Measured properties

composition	heat capacity (lab-measured) [J/(mol K)]
Zn (293 K)	25.13